Measured properties

When BaO (Fm-3m, NaCl type, 298 K) is measured, the formation enthalpy is -554 kJ/mol.

When SnS2 (hexagonal, 298 K) is measured, the formation enthalpy is -154 kJ/mol.

When V2N (298 K) is measured, the formation enthalpy is -264 kJ/mol.

Researchers measured KF (298 K) and found that its formation enthalpy is -563 kJ/mol.

When ZrTiO4 (298 K) is measured, the formation enthalpy is -2020 kJ/mol.

Researchers measured CrSi (cubic, 298 K) and found that its formation enthalpy is -53 kJ/mol.

When EuCl3 (hexagonal, 298 K) is measured, the formation enthalpy is -939 kJ/mol.

When Dy2(SeO4)3(H2O)8 (298.15 K) is measured, the formation enthalpy is -5370 kJ/mol.